Ca(BO2)2(H2O)6 (at 589 nm, tetragonal, along c) by measurement -> refractive index 1.502
MnFe2(PO4)2(OH)2(H2O)8 (at 589 nm, pseudolaueite, middle principal value) by measurement -> refractive index 1.65